| compound | interstitial migration energy [eV], experimental |
|---|---|
| SrF2 (Fm-3m, fluorite, for F) | 1 |
| KI (for He) | 0.3 |
| CdF2 (for F) | 0.335 |
| Ge (p-type, electron irradiated, approximate, for In, 220 to 270 K) | 0.7 |
| Pt (for Pt) | 0.06 |
| Si (positive charge state, approximate, for Si, 370 to 420 K) | 0.85 |
| Cu (Fm-3m, fcc, for Cu) | 0.1 |
| AgBr (collinear interstitialcy, for Ag) | 0.043 |
| Ag0.7Zn0.3 (self-interstitial in solid solution) | 0.41 |
| Si (interstitial 3d impurity, migration enthalpy from diffusion, for Fe) | 0.68 |
| KBr (neutral halogen interstitial (H-center), after electron pulse irradiation, for Br) | 0.09 |
| Zn (hcp, self-interstitial, for Zn) | 0.015 |
| Cu (average of experimental values, for Cu) | 0.11 |